compound, source, melting point [°C]
"YbB6 (cubic, CsCl type)", experimental, 2370
TlAg(NO3)2, experimental, 75
"SrAl2O4 (P21, monoclinic, beta-tridymite type)", experimental, 1960
"Nb (polycrystal, bcc, reactor grade, unalloyed)", experimental, 2468
Na2Se, experimental, 876
CoSi2 (CaF2 type), experimental, 1327
Fe(NO3)2(H2O)6, experimental, 60
ThO2, experimental, 3315
"Mo3Si (Pm-3n, A15, incongruent)", experimental, 2025
IBr (approximate), experimental, 40
LaCu4 (incongruent), experimental, 785
PbCl2 (cotunnite), experimental, 501
"Al2O3 (R-3c, corundum, Cr-doped laser crystal)", experimental, 2040
BaSO4 (barite), experimental, 1580
KCdI3 (incongruent), experimental, 223
NaBO2(H2O2)(H2O)3, experimental, 63
Ce, experimental, 804
"FeAl (Pm-3m, B2)", experimental, 1250
B10H14 (orthorhombic), experimental, 98.78
Na2Mo2O7, experimental, 610
Ti2O3, experimental, 1900
Cs (rounded to nearest 10 C), experimental, 30
Eu2O3 (freezing point), experimental, 2291
Rb2O2, experimental, 570
"NH4NO3(NH3)3 (solid, congruent, ammoniate in salt-ammonia system)", experimental, -40
Cr2FeO4 (cubic), experimental, 2180
KCN, experimental, 634.5
"Al2O3 (R-3c, α)", experimental, 2043
InPbI3 (incongruent), experimental, 318
Pb5Sb4S11 (incongruent), experimental, 638
K2SO4, experimental, 1067
Pb7S2Br10 (incongruent (peritectic)), experimental, 381